According to lab measurements, C60 (fcc fullerite, after 9.5 GPa treatment at 300 K) has a unit cell of a = 14.17 Å.
According to lab measurements, SrFeO2.80 (perovskite) has a unit cell of a = 3.85 Å, c = 3.87 Å.
According to lab measurements, PbFCl (tP6) has a unit cell of a = 4.11 Å.
In the laboratory, Fe2Al4Si5O18 (P6/mcc, Fe-indialite (beryl type), 298 K) shows a unit cell of a = 9.86 Å, c = 9.29 Å.
In the laboratory, Ag3SbS3 (pyrargyrite) shows a unit cell of a = 11.05 Å, c = 8.72 Å.
According to lab measurements, KAlSi3O8 (sanidine) has a unit cell of a = 8.54 Å, c = 7.18 Å.
According to lab measurements, W20O58 (monoclinic) has a unit cell of a = 12.05 Å, b = 3.77 Å, c = 23.59 Å.
According to lab measurements, K2CuSi4O10 has a unit cell of a = 11.29 Å, b = 8.24 Å, c = 11.06 Å.
According to lab measurements, PrFeO3 (orthorhombic perovskite (GdFeO3 type), 8 K) has a unit cell of a = 5.49 Å, b = 5.59 Å, c = 7.78 Å.
In the laboratory, GeSe2 (GeSe2(h), GeS2(h) type) shows a unit cell of a = 7.02 Å.
In the laboratory, CuYb (FeB type) shows a unit cell of a = 7.57 Å, b = 4.27 Å, c = 5.78 Å.
In the laboratory, PNb9O25 (I-4) shows a unit cell of a = 15.6 Å, c = 3.83 Å.
In the laboratory, Ce3Al (α, A3) shows a unit cell of a = 7.05 Å, c = 5.46 Å.
According to lab measurements, Ti4AlN3 (hexagonal, 298 K) has a unit cell of a = 2.99 Å, c = 23.38 Å.
According to lab measurements, PuSi2 (I41/amd, α-ThSi2 type) has a unit cell of a = 3.97 Å, c = 13.72 Å.
In the laboratory, NaSi11O20.5(OH)4(H2O)3 (kenyaite, tetragonal, natural) shows a unit cell of a = 12.81 Å, c = 19.88 Å.